Experiment gives TaF5 (298 K) a formation enthalpy of -1903.7 kJ/mol.
Experiments find that CuBr2 (298 K) has a formation enthalpy of -138.9 kJ/mol.
Experiment gives LiPO3 (monoclinic, 298 K) a formation enthalpy of -1254.8 kJ/mol.
Experiment gives PbF2 (β, 298.15 K) a formation enthalpy of -675.99 kJ/mol.
Experiment gives Mn2O3 a formation enthalpy of -931 kJ/mol.
Experiments find that RbI (298 K) has a formation enthalpy of -328.3 kJ/mol.
Experiments find that Cu2S (α, 298 K) has a formation enthalpy of -79.5 kJ/mol.
Experiment gives Th2S3 (Pnma, 298 K) a formation enthalpy of -1082 kJ/mol.
Experiment gives NbO2 (I, 298.15 K) a formation enthalpy of -794.96 kJ/mol.
Experiments find that KAlSi3O8 (P-1, maximum microcline, 298 K) has a formation enthalpy of -3971 kJ/mol.
Experiments find that CuO (monoclinic, 298 K) has a formation enthalpy of -161.9 kJ/mol.
Experiments find that Na3PO4 (298 K) has a formation enthalpy of -1920 kJ/mol.
Experiment gives NaF (298 K) a formation enthalpy of -575.4 kJ/mol.
Experiments find that Gd2O3 (298 K) has a formation enthalpy of -1817.1 kJ/mol.
Experiment gives MnS2 (Pa-3, hauerite (C2), 298 K) a formation enthalpy of -223.8 kJ/mol.
Experiment gives CrBr2 (monoclinic) a formation enthalpy of -298 kJ/mol.
Experiment gives BeO (bromellite, 298 K) a formation enthalpy of -609.4 kJ/mol.
Experiment gives Sr2UO5 (298 K) a formation enthalpy of -2632.9 kJ/mol.
Experiment gives Y2(SO4)3(H2O)8 (C2/c, monoclinic, 298 K) a formation enthalpy of -6329 kJ/mol.
Experiment gives SrUO3.873 (α, 298.15 K) a formation enthalpy of -1971.6 kJ/mol.
Experiments find that SrSO4 (celestite, 298.15 K) has a formation enthalpy of -1453.2 kJ/mol.
Experiment gives HgSe a formation enthalpy of -54.023 kJ/mol.
Experiments find that WSe2 (third-law evaluation of vapour pressures at 1173-1423 K, uncertainty 10 kJ/mol, 298.15 K) has a formation enthalpy of -190.2 kJ/mol.
Experiments find that SrWO4 (tetragonal) has a formation enthalpy of -1656 kJ/mol.
Experiments find that MgI2 (P-3m1, 298 K) has a formation enthalpy of -359.8 kJ/mol.
Experiment gives CrBr2 (298 K) a formation enthalpy of -302.1 kJ/mol.
Experiment gives NbGe0.67 (hexagonal β-Nb5Ge3, 298 K) a formation enthalpy of -64.1 kJ/mol.
Experiments find that CaH2 (orthorhombic) has a formation enthalpy of -175 kJ/mol.
Experiment gives CdSe (α, third-law evaluation, 298.15 K) a formation enthalpy of -147.1 kJ/mol.
Experiments find that LaMg (β-brass type, 292 K) has a formation enthalpy of -24.3 kJ/mol.
Experiments find that Mo5Si3 (tetragonal) has a formation enthalpy of -309.8 kJ/mol.
Experiment gives CuSe2 (mean of calorimetric and electrochemical values, 298.15 K) a formation enthalpy of -41.2 kJ/mol.